Values from experiment

Experiments find that Os (residual resistivity 16.7 nohm cm, along c, 20 K) has a thermal conductivity of 2200 W/(m K).
Experiment gives Y3Al5O12 (garnet, undoped) a thermal conductivity of 9.5 W/(m K).
Experiment gives Sr (from fitted correlation, 298 K) a thermal conductivity of 35 W/(m K).
Experiment gives Sn (highest-purity specimen, 100 K) a thermal conductivity of 84 W/(m K).
Experiment gives SiC (amorphous, film) a thermal conductivity of 0.35 W/(m K).
Experiment gives SiC (1e+19 carriers per cm³, 6H, n-type, N-doped, in the basal plane, 293 K) a thermal conductivity of 295 W/(m K).
Experiments find that MgAl2O4 (spinel, 366 K) has a thermal conductivity of 11 W/(m K).
Experiment gives AlN (P63mc, ceramic, wurtzite, hot-pressed ceramic) a thermal conductivity of 74 W/(m K).
Experiment gives SiO2 (quartz, in the basal plane, 323 K) a thermal conductivity of 6.2 W/(m K).
Experiment gives CaCO3 (calcite, along c, 273 K) a thermal conductivity of 5.5 W/(m K).
Experiment gives La2Zr2O7 (Fd-3m, ceramic, pyrochlore, approximate value, 673 K) a thermal conductivity of 1.7 W/(m K).
Experiment gives Ag2S (α, lattice part, approximate, 298 K) a thermal conductivity of 0.5 W/(m K).
Experiment gives ThO2 (ceramic, typical insulator ceramic, specific gravity 9.7, 298 K) a thermal conductivity of 14 W/(m K).
Experiments find that ZrN (total (electronic plus lattice), 298 K) has a thermal conductivity of 47 W/(m K).
Experiment gives ZrC (typical value, 1473.2 K) a thermal conductivity of 37 W/(m K).
Experiments find that Ti (P63/mmc, polycrystal, hcp (α), 100 K) has a thermal conductivity of 30 W/(m K).
Experiment gives BeO a thermal conductivity of 259 W/(m K).
Experiment gives TiO2 (polycrystal, sample density 4.157 g/cm3, 1200 K) a thermal conductivity of 3.3 W/(m K).
Experiments find that Bi2Te3 (bulk reference, approximate, in the basal plane, 298 K) has a thermal conductivity of 1.7 W/(m K).
Experiments find that Fe (573 K) has a thermal conductivity of 56 W/(m K).
Experiments find that PbTe (n-type, doped with 0.1 mol% PbI2, 473 K) has a thermal conductivity of 3.2 W/(m K).
Experiment gives K2Cr2O7 (polycrystal, triclinic, 298 K) a thermal conductivity of 2.1 W/(m K).
Experiment gives Ti (473 K) a thermal conductivity of 15 W/(m K).
Experiments find that InSb (7e+13 carriers per cm³, n-type, 80 K) has a thermal conductivity of 90 W/(m K).
Experiment gives MgO (periclase, 311 K) a thermal conductivity of 46 W/(m K).
Experiment gives (TeBr4)(TeI4) (298 K) a thermal conductivity of 0.2 W/(m K).
Experiments find that Rh (solid at melting point, 2237 K) has a thermal conductivity of 110 W/(m K).
Experiments find that Al (average over 0-100 C, 273.15 to 373.15 K) has a thermal conductivity of 228 W/(m K).
Experiment gives Al (EC grade aluminum, 293 K) a thermal conductivity of 243 W/(m K).
Experiment gives W (2273 K) a thermal conductivity of 93 W/(m K).
Experiment gives Cr2AlC (211 MAX phase, 298 K) a thermal conductivity of 14 W/(m K).
Experiment gives ZnS (hexagonal, 80 K) a thermal conductivity of 155 W/(m K).